Al2O3 (α) | measured | melting point 2050 °C
VF3 | measured | melting point 1410 °C
PtSi (congruent) | measured | melting point 1229 °C
Hg3Tl2Se4 (β, incongruent) | measured | melting point 418 °C
SrCl2 | measured | melting point 872 °C
Nb2Be17 (rhombohedral) | measured | melting point 1705 °C
PbAs2S4 (incongruent) | measured | melting point 305 °C
Si3Cl8 | measured | melting point -67 °C
B6H10 | measured | melting point -62 °C
Pt0.798Ir0.202 (liquidus) | measured | melting point 1830 °C
Sn (metallic) | measured | melting point 232 °C
CaAl12O19 (P63/mmc, magnetoplumbite type) | measured | melting point 1830 °C